Experiment gives Sm a heat of fusion of 8.6 kJ/mol.
Experiment gives Pd a heat of fusion of 17 kJ/mol.
Experiment gives Al0.428Mg0.572 (γ) a heat of fusion of 8.8 kJ/mol.
Experiments find that Si has a heat of fusion of 50 kJ/mol.
Experiments find that TiCl4 has a heat of fusion of 9.4 kJ/mol.
Experiments find that SrCl2 (β) has a heat of fusion of 16 kJ/mol.
Experiments find that Na2O (Fm-3m, C1 type) has a heat of fusion of 47 kJ/mol.
Experiments find that CaAl2Si2O8 (anorthite) has a heat of fusion of 134 kJ/mol.
Experiments find that Si (diamond) has a heat of fusion of 50 kJ/mol.
Experiment gives O2 (gamma, triple point) a heat of fusion of 0.44 kJ/mol.
Experiment gives AlBr3 (trigonal) a heat of fusion of 11 kJ/mol.
Experiments find that Sr(OH)2 has a heat of fusion of 21 kJ/mol.